Reported measurements

formula	formation enthalpy (lab-measured) [kcal/mol]
SrCO3 (strontianite, 298 K)	-295
Mn(OH)3 (amorphous, 298 K)	-212
Nb2C (298 K)	-44
YN (Fm-3m, NaCl type, 298 K)	-72
ZnBr2 (298 K)	-79
ErI3 (298 K)	-140
MnMoO4 (298 K)	-291
TaCr2 (298 K)	-6.5
PdCl2 (298 K)	-41
ZrC (298 K)	-44
HgCl (298 K)	-32
PuOCl (298 K)	-223
VC0.88 (derived from equilibrium at 1200-1350 C, 298 K)	-24
ZrC (298 K)	-45
Zn3N2	-6.9
TaB2 (298 K)	-52
TiO2	-225
ReSi (P213, cubic)	-10
CsH	-13
KCr(SO4)2(H2O)12 (298 K)	-1380
BaSi2O5 (298 K)	-609
P3N5 (relative to white phosphorus)	-71
Sb2O5 (291 K)	-230
CoSe (298 K)	-15
PbO2 (β, rutile, 298 K)	-66
Fe3C (cohenite)	5.9
Ca3P2	-120
SrO (298 K)	-141
DyI3 (298 K)	-144
ThCl4(NH4Cl)2(H2O)10 (298 K)	-1170
PrCl3(H2O)7 (298 K)	-759
InAs (298 K)	-14